Experiments find that Al6Si2O13 (mullite) has a melting point of 2193 K. Experiment gives GaSe (congruent) a melting point of 1210 K. Experiment gives Pb (bulk) a melting point of 600 K. Experiments find that Sb2O3 (senarmontite transforms at 843 K before melting) has a melting point of 928 K. Experiments find that Gd has a melting point of 1580 K. Experiment gives SO2(NH2)2 (orthorhombic) a melting point of 366.15 K. Experiment gives GeTe (Fm-3m, cubic) a melting point of 993 K. Experiments find that Zr5Si4 has a melting point of 2583 K. Experiment gives Mn3(PO4)2 (P21/c, β', approximate, in argon) a melting point of 1370 K. Experiment gives O2 (γ) a melting point of 54.4 K. Experiments find that Al2O3 (R-3c, corundum) has a melting point of 2330 K. Experiments find that Rn has a melting point of 202.15 K. Experiments find that TaBe12 (body-centered tetragonal) has a melting point of 2122 K. Experiments find that Ta4HfC5 (Fm-3m, NaCl type) has a melting point of 4263 K. Experiments find that Al2O3 (ceramic, commercial grade) has a melting point of 2289 K. Experiments find that KCl (I) has a melting point of 1043 K. Experiments find that Na2SO4(H2O)7 (incongruent, metastable phase) has a melting point of 296.62 K. Experiments find that CuFeS2 (I-42d, chalcopyrite) has a melting point of 1135 K. Experiment gives CsSb a melting point of 859 K. Experiment gives Tc a melting point of 2490 K. Experiment gives CdCl2 a melting point of 842.1 K. Experiment gives Ne (Fm-3m, fcc, triple point) a melting point of 24.556 K. Experiments find that Hg (R-3m, α-Hg) has a melting point of 234.32 K. Experiments find that CoCl2 has a melting point of 1013 K.